| formula | unit cell, experimental |
|---|---|
| PrCoSi (P4/nmm, PbFCl type) | a = 4.035 Å, c = 6.934 Å |
| NiSe (P63/mmc, NiAs type) | a = 3.66 Å, c = 5.35 Å |